Reported measurements

According to lab measurements, Ag2In2SiS6 (monoclinic) has a band gap of 2.41 eV.
According to lab measurements, Bi5FeTi3O15 (Aurivillius, nanostructured, hydrothermal) has a band gap of 2.1 eV.